Measured properties

| composition | defect level below the conduction band [meV], lab-measured |
|---|---|
| Si (donor, 1s(E) excited state, for P) | 32.6 |
| SiC (P63mc, 6H, donor, first cubic site, for N) | 138 |
| Si (double donor, S+ (one bound electron), 1s(A1) ground state, for S) | 613.6 |
| Ge (donor, ground-state ionization energy, for Sb) | 9.6 |